{"formula": "K2PbNi(NO2)6", "source": "measured", "unit cell": "a = 10.57 Å"}
{"formula": "SrAl12O19 (P63/mmc, magnetoplumbite)", "source": "measured", "unit cell": "a = 5.56 Å, c = 21.97 Å"}
{"formula": "Fe (Fm-3m, γ, fcc, high-temperature phase, stable above about 910 °C)", "source": "measured", "unit cell": "a = 3.64 Å"}
{"formula": "U2N3 (hexagonal)", "source": "measured", "unit cell": "a = 3.7 Å, c = 5.8 Å"}
{"formula": "XeF5AuF6 (monoclinic, P21/c setting)", "source": "measured", "unit cell": "a = 5.88 Å, b = 16.54 Å, c = 8.12 Å"}
{"formula": "Th3Sb4 (I-43d, D7_3)", "source": "measured", "unit cell": "a = 9.38 Å"}
{"formula": "CdY4S7 (Y5S7 type)", "source": "measured", "unit cell": "b = 3.82 Å"}
{"formula": "ZnHPO4(H2O)", "source": "measured", "unit cell": "a = 6.43 Å, b = 7.73 Å, c = 12.29 Å"}
{"formula": "Ca0.5Ti2(PO4)3 (kosnarite)", "source": "measured", "unit cell": "a = 8.36 Å, c = 22 Å"}
{"formula": "Zr0.7916Gd0.2084O1.8958 (Fm-3m, fluorite)", "source": "measured", "unit cell": "a = 5.16 Å"}
{"formula": "NiO (film, Al-doped, 5.3 at.% Al, sputtered, annealed 400 C)", "source": "measured", "unit cell": "a = 4.17 Å"}
{"formula": "Pb10Te6O20(OH)14(SO4)(H2O)5 (schieffelinite, orthorhombic)", "source": "measured", "unit cell": "a = 9.66 Å"}
{"formula": "VMg2O4 (Fd-3m, inverse spinel)", "source": "measured", "unit cell": "a = 8.39 Å"}
{"formula": "Fe0.767Ge0.233 (P63/mmc, Mg3Cd type (DO19))", "source": "measured", "unit cell": "a = 5.18 Å, c = 4.23 Å"}
{"formula": "N (hexagonal)", "source": "measured", "unit cell": "a = 4.04 Å"}
{"formula": "Ba3AmO6 ((pseudo-)cubic, pseudo-cubic cell)", "source": "measured", "unit cell": "a = 8.81 Å"}
{"formula": "Ba0.95Ca0.05Ti0.95Zr0.02Sn0.03O3 (orthorhombic perovskite, coexists with tetragonal phase, 298 K)", "source": "measured", "unit cell": "a = 4 Å, b = 5.66 Å, c = 5.74 Å"}
{"formula": "Fe3(SO4)4(H2O)14 (römerite, triclinic cell)", "source": "measured", "unit cell": "a = 6.32 Å, b = 6.45 Å, c = 15.32 Å"}
{"formula": "Th0.78B6 (Pm-3m, CaB6 type)", "source": "measured", "unit cell": "a = 4.11 Å"}
{"formula": "O2 (Pm-3n, γ, 50 K)", "source": "measured", "unit cell": "a = 6.83 Å"}
{"formula": "IrMn3 (Pm-3m, L12 (AuCu3 type))", "source": "measured", "unit cell": "a = 3.78 Å"}
{"formula": "TaC (Fm-3m, rock-salt (B1), most probable value of several determinations)", "source": "measured", "unit cell": "a = 4.46 Å"}
{"formula": "TiCl2 (P-3m1, CdI2 type)", "source": "measured", "unit cell": "a = 3.56 Å, c = 5.87 Å"}
{"formula": "Dy3Ga2(GaO4)3 (Ia-3d, garnet, 298 K)", "source": "measured", "unit cell": "a = 12.31 Å"}